Ce2PbSe4 (congruent) | experimental | melting point 1100 °C
InCl | experimental | melting point 225 °C
SnCoTeSe (incongruent) | experimental | melting point 815 °C
CrO3 | experimental | melting point 187 °C
KCN | experimental | melting point 622.5 °C
NiCl2 (hexagonal, sublimes at 985 C) | experimental | melting point 1031 °C
GaCl2 | experimental | melting point 170.5 °C
Li10GeP2S12 (tetragonal, incongruent, approximate) | experimental | melting point 650 °C
Mg3Gd (Fm-3m, BiF3 type, incongruent, peritectic) | experimental | melting point 706 °C
NO2HS2O7 | experimental | melting point 106 °C
AgSr (congruent) | experimental | melting point 680 °C
ZnCl2 | experimental | melting point 316 °C